Laboratory data

composition & method & elastic constant C11 [GPa] \\
\hline
RbCl (Fm-3m, NaCl structure, adiabatic, 298 K) & experiment & 36 \\
Sn (cubic) & experiment & 69 \\
Cu (Fm-3m, fcc) & experiment & 176 \\
Fe (373 K) & experiment & 222 \\
SiO2 (β-quartz, 1000 K) & experiment & 132 \\
ZrC (298 K) & experiment & 428 \\
LiH (natural Li isotopes, adiabatic, 298 K) & experiment & 64 \\
SrO (Fm-3m, rocksalt) & experiment & 170 \\
SiO2 (α-cristobalite, 298 K) & experiment & 59 \\
Te (trigonal, 298 K) & experiment & 34 \\
ZnS (cubic) & experiment & 104 \\
(ZrO2)0.8212(Y2O3)0.1788 (cubic, 673 K) & experiment & 373 \\
NaI (300 K) & experiment & 30 \\
Pr (dhcp) & experiment & 49 \\
La2CuO4 (orthorhombic, along a, 44 K) & experiment & 169 \\
Ti0.27V0.73 (Im-3m, bcc, 300 K) & experiment & 193 \\
Th (Fm-3m, α, fcc, 240 K) & experiment & 78 \\
Au0.5758Ni0.4242 (Fm-3m, A1, adiabatic, 298 K) & experiment & 200 \\
CuCl (F-43m, sphalerite, 300 K) & experiment & 47 \\
KCl (Fm-3m, sylvite, 298 K) & experiment & 41 \\
Ag2SO4(NH3)4 (P-421c, 293 K) & experiment & 34 \\
GaSb (cubic, 298 K) & experiment & 88 \\
NaBrO3 (298 K) & experiment & 56 \\
Al (fcc) & experiment & 107 \\
Co (P63/mmc, ε, hcp) & experiment & 295 \\
Nd (dhcp) & experiment & 55 \\
Pd (140 K) & experiment & 230 \\
Cu0.91Zn0.09 (α) & experiment & 157 \\
LiBr (Fm-3m, B1, adiabatic, 298 K) & experiment & 39 \\
Hf & experiment & 181 \\
MgSiO3 (ilmenite) & experiment & 472 \\
Au & experiment & 193 \\